Reported measurements

[experimental] Ag0.87Mn0.13 (intrinsic fault, 298 K): stacking-fault energy = 0.022 J/m²
[experimental] Al2O3 ((10-10) face, sapphire, fault vector 1/3<10-10>): stacking-fault energy = 0.4 J/m²
[experimental] Ag: stacking-fault energy = 0.016 J/m²
[experimental] C ((001) face, graphite, basal fault, anisotropic elasticity used): stacking-fault energy = 0.0006 J/m²
[experimental] Ni3V (I4/mmm, DO_22, extrinsic stacking fault (ESF), analysed as cubic, 298 K): stacking-fault energy = 0.031 J/m²
[experimental] Al: stacking-fault energy = 0.15 J/m²
[experimental] Pd (intrinsic stacking fault): stacking-fault energy = 0.18 J/m²
[experimental] Al (fcc, commercial-purity 1100 aluminium): stacking-fault energy = 0.166 J/m²
[experimental] Pt (intrinsic): stacking-fault energy = 0.322 J/m²
[experimental] Al (fcc, approximate): stacking-fault energy = 0.135 J/m²
[experimental] Al (fcc, intrinsic stacking fault): stacking-fault energy = 0.166 J/m²
[experimental] Al2O3 ((11-20) face, from dissociated basal dislocation in deformed crystal): stacking-fault energy = 0.28 J/m²
[experimental] Ti0.46Al0.54 (P4/mmm, gamma, L1_0, superlattice intrinsic fault on {111}, tetragonal elastic constants, 298 K): stacking-fault energy = 0.143 J/m²
[experimental] Ni (fcc): stacking-fault energy = 0.125 J/m²
[experimental] AlN (P63mc, wurtzite, basal-plane intrinsic I2 fault): stacking-fault energy = 0.22 J/m²
[experimental] Ni3Al (Pm-3m, (111) face, L12, superlattice intrinsic stacking fault, approximate value, near-stoichiometric): stacking-fault energy = 0.01 J/m²
[experimental] Pd ((111) face, intrinsic fault): stacking-fault energy = 0.18 J/m²